{"formula": "HCl (cubic, molecular centres on fcc lattice, above 98 K)", "source": "experimental", "unit cell": "a = 5.47 Å"}
{"formula": "K3V5O14 (P31m)", "source": "experimental", "unit cell": "a = 8.68 Å, c = 4.991 Å"}
{"formula": "Sm6Ge3S14 (hexagonal, Dy6Ge2.5S14 type)", "source": "experimental", "unit cell": "a = 10.03 Å, c = 5.74 Å"}
{"formula": "CaCl2(H2O)6 (antarcticite)", "source": "experimental", "unit cell": "a = 7.89 Å, c = 3.95 Å"}